Measured properties

Task: give the experimental result for H2O (ice, ice, value used for sea-level conversion).
Answer: density 917 kg/m³

Task: give the experimental result for Fe (whisker).
Answer: density 7833 kg/m³

Q: What density has been measured for Nd2Ti2O7 (P21/m)?
A: 5850 kg/m³.

Q: What density has been measured for CaFeSi2O6 (C2/c, hedenbergite, diopside type)?
A: 3550 kg/m³.

Q: What density has been measured for Al (373 K)?
A: 2700 kg/m³.

Task: give the experimental result for La (α, dhcp, 298.15 K).
Answer: density 6145 kg/m³

Task: give the experimental result for Na (200 K).
Answer: density 990 kg/m³

Task: give the experimental result for Mg2SiO4 (Pnma, forsterite, 290 K).
Answer: density 3227 kg/m³

Q: What density has been measured for Re (293 K)?
A: 21020 kg/m³.

Q: What density has been measured for H2O (ice, 273 K)?
A: 916.4 kg/m³.

Q: What density has been measured for Sm (293 K)?
A: 7529 kg/m³.

Task: give the experimental result for SiO2 (amorphous, 500 K).
Answer: density 2190 kg/m³

Task: give the experimental result for Fe.
Answer: density 7881 kg/m³

Q: What density has been measured for WO3 (orthorhombic, 298 K)?
A: 7160 kg/m³.

Task: give the experimental result for As4S4.
Answer: density 3560 kg/m³

Q: What density has been measured for Pt (cubic, 293 K)?
A: 21450 kg/m³.

Task: give the experimental result for Ta2O5 (columbite type).
Answer: density 8200 kg/m³

Task: give the experimental result for NH3 (solid, solid cryogen).
Answer: density 800 kg/m³

Q: What density has been measured for Sr (200 K)?
A: 2621 kg/m³.

Q: What density has been measured for CoCl2 (298 K)?
A: 3356 kg/m³.

Q: What density has been measured for Al (99.996% pure)?
A: 2713 kg/m³.

Q: What density has been measured for Ge (1000 K)?
A: 5265 kg/m³.

Q: What density has been measured for Tl (100 K)?
A: 12040 kg/m³.

Task: give the experimental result for AlN (300 K).
Answer: density 3260 kg/m³

Task: give the experimental result for SnTe (Fm-3m, rock salt, 300 K).
Answer: density 6383 kg/m³

Task: give the experimental result for Pb3O(CO3)2 (P1, 293 K).
Answer: density 5910 kg/m³

Task: give the experimental result for CaMoO4 (tetragonal 4/m).
Answer: density 4255 kg/m³

Task: give the experimental result for Pr (hexagonal).
Answer: density 6779 kg/m³

Task: give the experimental result for Zn(OH)2 (P212121, γ, 293 K).
Answer: density 3234 kg/m³

Task: give the experimental result for Si3N4 (β, theoretical pore-free density).
Answer: density 3190 kg/m³

Task: give the experimental result for VF4 (hexagonal).
Answer: density 3150 kg/m³

Task: give the experimental result for W (293 K).
Answer: density 19320 kg/m³